Task: give the experimental result for TiB2.
Answer: elastic constant C11 660 GPa

Task: give the experimental result for Pd.
Answer: elastic constant C11 227 GPa

Task: give the experimental result for KCl (isothermal, 298 K).
Answer: elastic constant C11 40.5 GPa

Task: give the experimental result for Pb0.965Tl0.035 (296 K).
Answer: elastic constant C11 49.06 GPa

Q: What elastic constant C11 has been measured for MgO(Al2O3)2.61 (spinel)?
A: 299 GPa.

Q: What elastic constant C11 has been measured for GdB6 (200 K)?
A: 467 GPa.

Q: What elastic constant C11 has been measured for Ta (adiabatic, 300 K)?
A: 260.9 GPa.

Q: What elastic constant C11 has been measured for KMg3AlSi3O10(OH)2 (phlogopite, natural crystal, monoclinic treated as hexagonal, 298 K)?
A: 179 GPa.

Q: What elastic constant C11 has been measured for Zn (P63/mmc, hcp, 298 K)?
A: 161 GPa.

Task: give the experimental result for MgO (Fm-3m, rocksalt, 298 K).
Answer: elastic constant C11 297 GPa

Q: What elastic constant C11 has been measured for AgMg (Pm-3m, B2, 298 K)?
A: 84 GPa.

Q: What elastic constant C11 has been measured for UCd11?
A: 101 GPa.

Q: What elastic constant C11 has been measured for ZnSe (F-43m, zinc blende)?
A: 85.9 GPa.

Q: What elastic constant C11 has been measured for Mg1.84Fe0.16SiO4 (olivine)?
A: 323.7 GPa.

Task: give the experimental result for Ta (Im-3m, bcc, 298 K).
Answer: elastic constant C11 260.2 GPa

Q: What elastic constant C11 has been measured for Ni (demagnetised, 298 K)?
A: 250 GPa.

Task: give the experimental result for ZrO2 (cubic, Y2O3-stabilised, 4-20 wt% Y2O3).
Answer: elastic constant C11 410 GPa

Q: What elastic constant C11 has been measured for FeCr2O4 (chromite, 298 K)?
A: 322.5 GPa.

Task: give the experimental result for Hg2Cl2 (calomel, 293 K).
Answer: elastic constant C11 18.9 GPa

Task: give the experimental result for Y2O3 (cubic).
Answer: elastic constant C11 224 GPa

Q: What elastic constant C11 has been measured for Li?
A: 14 GPa.

Task: give the experimental result for Mg (hexagonal, adiabatic, 298 K).
Answer: elastic constant C11 59.74 GPa

Task: give the experimental result for LiTaO3 (constant electric field, 298 K).
Answer: elastic constant C11 229.8 GPa

Task: give the experimental result for NH4Al(SO4)2(H2O)12 (alum).
Answer: elastic constant C11 25.2 GPa

Q: What elastic constant C11 has been measured for Cu0.9002Al0.0998?
A: 159.5 GPa.

Task: give the experimental result for FeO (cubic, nonstoichiometric wüstite, zero-pressure value of linear fit below 4.7 GPa).
Answer: elastic constant C11 217 GPa

Task: give the experimental result for CsBr (Pm-3m, CsCl type, 286 K).
Answer: elastic constant C11 30.77 GPa

Q: What elastic constant C11 has been measured for Th (Fm-3m, α, fcc, 160 K)?
A: 79.08 GPa.

Q: What elastic constant C11 has been measured for Ti0.716Cr0.284 (Im-3m, bcc, 300 K)?
A: 159.1 GPa.

Task: give the experimental result for FeS2 (pyrite, 298 K).
Answer: elastic constant C11 367 GPa

Q: What elastic constant C11 has been measured for AgBr?
A: 56.2 GPa.

Q: What elastic constant C11 has been measured for NaClO3 (293 K)?
A: 49.9 GPa.